ScP is a semiconductor whose band gap is 1.1 eV. ScAu is metallic, so its band gap is 0 eV.